Experiments find that GaP (300 K) has a unit cell of a = 5.45 Å.
Experiment gives Co(NH3)6SO4Br (J1_1 (K2PtCl6 type)) a unit cell of a = 10.53 Å.
Experiment gives CsHgCl3 (E2_1 (perovskite type)) a unit cell of a = 5.45 Å.
Experiments find that UAl3 (cubic) has a unit cell of a = 4.29 Å.
Experiment gives PaO2 (Fm-3m, fluorite structure) a unit cell of a = 5.52 Å.
Experiment gives Nd0.5Ca0.5Mn0.85Ga0.15O3 (powder, orthorhombic perovskite, 298 K) a unit cell of a = 5.39 Å, b = 7.6 Å, c = 5.38 Å.
Experiment gives Li3B7O12 a unit cell of a = 6.49 Å, b = 7.84 Å, c = 8.51 Å.
Experiment gives V0.985Al0.015O2 (T (triclinic), triclinic C-centred cell, 298 K) a unit cell of a = 9.06 Å, b = 5.77 Å, c = 4.52 Å.
Experiment gives UO2 (Fm-3m) a unit cell of a = 5.46 Å.
Experiments find that FeCO3 (siderite) has a unit cell of a = 4.72 Å, c = 15.46 Å.
Experiments find that Fe2Si (Pm-3m, cubic) has a unit cell of a = 2.81 Å.
Experiment gives AgReO4 (I41/a, scheelite) a unit cell of a = 5.38 Å, c = 11.8 Å.